Table 4. Band-gap energy of some solids
Material	Eg (eV)
ditellurium bromide (Te2Br)	0.6
Zn3Pb3TeV2O14	3.68
dithallium tritelluride	0.7
zinc telluride (ZnTe)	2.26